Laboratory data

Cr4B (orthorhombic) | experimental | melting point 1922 K
HgIn2Te4 (defect chalcopyrite, structure assignment uncertain) | experimental | melting point 980 K
KClO3 | experimental | melting point 645.1 K
ZnSiAs2 | experimental | melting point 1372 K
Mg2SiO4 (forsterite) | experimental | melting point 2174 K
Na | experimental | melting point 370.5 K
Al2O3 (ceramic) | experimental | melting point 2340 K
SrTiO3 | experimental | melting point 2350 K
GaAs (F-43m, sphalerite) | experimental | melting point 1510 K
TiC | experimental | melting point 3390 K
LiH (Fm-3m, NaCl type) | experimental | melting point 953 K
Cs2SO4 (I) | experimental | melting point 1292 K
Fe3O4 (magnetite) | experimental | melting point 1865 K
Mo2B5 (rhombohedral-hexagonal, incongruent, peritectic) | experimental | melting point 2414 K
Al5Fe2 (orthorhombic, approximate) | experimental | melting point 1440 K
H3PO3 | experimental | melting point 343 K
NdTe (cubic, column does not distinguish melting from decomposition) | experimental | melting point 2316 K
B2Cl4 | experimental | melting point 180.5 K
Mn | experimental | melting point 1512 K
TiO (cubic) | experimental | melting point 2053 K
AgAlS2 | experimental | melting point 1323 K
PbI2 (trigonal) | experimental | melting point 675 K
F2 (Pm-3n, cubic) | experimental | melting point 53.54 K
NiO | experimental | melting point 2263 K
O3 (solid) | experimental | melting point 80.5 K
Sb (rhombohedral) | experimental | melting point 903.5 K
SiO2 (high cristobalite) | experimental | melting point 1996 K
Sc (bcc) | experimental | melting point 1814 K
Be2SiO4 (phenacite) | experimental | melting point 1833 K
KAlSi3O8 | experimental | melting point 1420 K
Re (hexagonal) | experimental | melting point 3463 K
P | experimental | melting point 317.2 K